Reported measurements

When HgTlS2 (tetragonal, compound not found in later study) is measured, the band gap is 1.3 eV.